Reported measurements

compound	density (experimental) [g/cm³]
Mg3Si2O5(OH)4 (C2/m, clino-chrysotile, X-ray density from cell)	2.61
Cu2S (chalcocite, average for mineral)	5.6
Sm6Ge2.5S14 (hexagonal, Dy6Ge2.5S14 type)	5.12
Be3Al2Si6O18 (P6/mcc, beryl, aquamarine variety, natural gem, from specific gravity)	2.69
U (α, 935 K)	18.369
Ca4MnFe4(PO4)6(OH)4(H2O)12 (zodacite, calculated from X-ray cell)	2.65
CdTl2SnSe4 (α, tetragonal, calculated from X-ray lattice parameters)	7.144
Cu0.53Ni0.47 (thermocouple alloy, 45 wt% Ni)	8.85
Ca5(PO4)3(OH) (ceramic, hydroxyapatite)	3.2
Lu (rounded to integer)	10
AgErTe2 (trigonal, CuScS2 type)	7.8
H6U(UO2SiO4)6(H2O)30 (P21/c, swamboite, measured specific gravity)	4.03
MoCl5 (given as specific gravity)	2.928
CdSe (hexagonal, 298 K)	5.655
Al23O27N5 (Fd-3m, ceramic, spinel (gamma-AlON))	3.71
Ne (Fm-3m, fcc)	1.51
RbTbSiS4 (orthorhombic, calculated from X-ray cell)	3.736
C60 (3D-polymerized fullerite, ultrahard, quenched after synthesis at 13 GPa and 1770 K)	3.3
ThC2 (monoclinic)	8.96
Ni4B3 (monoclinic, theoretical density from lattice)	7.43
Al2O3 (corundum, from specific gravity)	4
IrB0.9 (hexagonal)	17.39
Na3As (X-ray density)	2.37
Si3N4 (ceramic, hot-pressed, dense, small MgO addition)	3.19
Ba2ScSbO6 (tetragonal)	6.54
Cs2Th(MoO4)3 (orthorhombic)	4.69
As (Cmce, arsenolamprite (orthorhombic, black phosphorus type), calculated from X-ray cell, natural mineral)	5.577
NaAlSi3O8 (albite, from specific gravity)	2.62
TiAl (γ)	3.8
Na3AsO4(H2O)12	1.762
NaBF4 (ferruccite, given as specific gravity)	2.5
Ga (Cmce, α, solid at melting point, 303 K)	5.904